Laboratory data

Researchers measured Pb0.97Ge0.03Te (approximate) and found that its ferroelectric Curie temperature is 90 K.
When Ba0.7Sr0.3TiO3 (bulk, approximate value) is measured, the ferroelectric Curie temperature is 300 K.